Experimental results

When Ag (polycrystal, for Ge, 943 to 1123 K) is measured, the activation energy of diffusion is 153 kJ/mol.
Researchers measured CsCl (for Cl) and found that its activation energy of diffusion is 124 kJ/mol.
Researchers measured Al0.935Ag0.065 (chemical interdiffusion coefficient, for Ag, 773 to 868 K) and found that its activation energy of diffusion is 155 kJ/mol.
When UO2 (from apparent diffusivity, >90% dense, reactor irradiated, for Te, 1723 to 2023 K) is measured, the activation energy of diffusion is 481 kJ/mol.